[measured] PbCrO4 (at 589 nm, monoclinic, middle principal value, 298 K): refractive index = 2.37
[measured] Ag (film, at 550 nm, wavelength approximate): refractive index = 0.055
[measured] PbFCl (at 589 nm, middle principal value): refractive index = 2.145
[measured] AgNO3 (at 589 nm, middle principal value, 298 K): refractive index = 1.744
[measured] PbCO3 (Pnma, at 589 nm, cerussite, least principal value): refractive index = 1.8
[measured] Ba0.5Sr0.5TiO3 (film, at 850 nm, perovskite, average over 800-900 nm): refractive index = 2.19
[measured] KF (at 5000 nm, cubic): refractive index = 1.344
[measured] MnWO4 (at 460 nm, least principal value): refractive index = 2.268
[measured] KCl (at 10000 nm): refractive index = 1.457
[measured] MgCl2(H2O)6 (at 589 nm, monoclinic, middle principal value, 298 K): refractive index = 1.507
[measured] NaMnMgSnBe2(OH)(SiO4)3 (Imma, at 589 nm, sverigeite, middle principal value): refractive index = 1.684
[measured] Ru(NH3)4(NO)(OH)Cl2 (greatest principal value): refractive index = 1.83